- NaO2 (disordered pyrite, 298 K): formation enthalpy (experimental) -259 kJ/mol
- Na2B4O7(H2O)10 (C2/c, borax, 298 K): formation enthalpy (experimental) -6260 kJ/mol
- NiCl2(H2O)6 (monoclinic, 298 K): formation enthalpy (experimental) -2110 kJ/mol
- LuIr (298 K): formation enthalpy (experimental) -171 kJ/mol
- Tl7Bi (298 K): formation enthalpy (experimental) -23 kJ/mol
- GaI3 (Cmcm, 298.15 K): formation enthalpy (experimental) -239 kJ/mol
- (NH4)2HPO4 (relative to white phosphorus, 298.15 K): formation enthalpy (experimental) -1570 kJ/mol
- CsBr (298 K): formation enthalpy (experimental) -400 kJ/mol
- K2SnCl6 (cubic): formation enthalpy (experimental) -1480 kJ/mol
- LaCl3 (298 K): formation enthalpy (experimental) -1100 kJ/mol
- MgSO4(H2O)7 (P212121, epsomite, 298.15 K): formation enthalpy (experimental) -3380 kJ/mol
- FeTe0.9: formation enthalpy (experimental) -23 kJ/mol
- Fe3Si: formation enthalpy (experimental) -94 kJ/mol
- Mg3Al2Si3O12 (Ia-3d, pyrope, 298 K): formation enthalpy (experimental) -6290 kJ/mol
- BeCl2 (α', 298 K): formation enthalpy (experimental) -490 kJ/mol
- FeF2 (298 K): formation enthalpy (experimental) -706 kJ/mol
- P4O6 (298 K): formation enthalpy (experimental) -1640 kJ/mol
- AgCl: formation enthalpy (experimental) -127 kJ/mol
- FeAl (298 K): formation enthalpy (experimental) -51 kJ/mol
- Ti3O5 (α, 298.15 K): formation enthalpy (experimental) -2460 kJ/mol
- K2O2 (298 K): formation enthalpy (experimental) -496 kJ/mol
- CaTiO3 (perovskite, 298 K): formation enthalpy (experimental) -1660 kJ/mol
- PbTe: formation enthalpy (experimental) -69 kJ/mol
- Ca(IO3)2 (298 K): formation enthalpy (experimental) -1000 kJ/mol
- LiCl: formation enthalpy (experimental) -408 kJ/mol
- LiAlSi2O6 (β-spodumene, 298 K): formation enthalpy (experimental) -3020 kJ/mol
- TiBr2 (298.15 K): formation enthalpy (experimental) -402 kJ/mol
- As2O5 (298 K): formation enthalpy (experimental) -921 kJ/mol
- Ca12Al14O33 (mayenite, 298 K): formation enthalpy (experimental) -19400 kJ/mol
- Na2SO4 (298 K): formation enthalpy (experimental) -1380 kJ/mol
- LaS (cubic, 298 K): formation enthalpy (experimental) -472 kJ/mol
- CsClO4 (298 K): formation enthalpy (experimental) -435 kJ/mol